Experimental results

SiO2 (amorphous, for Si-O) | measured | bond length 1.611 Å
BaCrO3 (P63/mmc, 4H, Cr-O(1), for Cr-O) | measured | bond length 1.934 Å
Lu2SiO5 (C2/c, monoclinic C2/c, mean, 7-coordinated Lu(I) site, for Lu-O) | measured | bond length 2.277 Å
CuFeO2 (R-3m, delafossite, for Cu-O) | measured | bond length 1.835 Å
CsReO4 (I41/amd, for Re-O, 468 K) | measured | bond length 1.683 Å
Cs2Mo6Cl8Br6 (terminal Br, for Mo-Br) | measured | bond length 2.58 Å
Na7Zr6F31 (terminal F, for Zr-F) | measured | bond length 2.03 Å
BaBiO3 (C2/m, type 1 polymorph, monoclinic, average over six O around Bi2 site, for Bi-O, 298 K) | measured | bond length 2.136 Å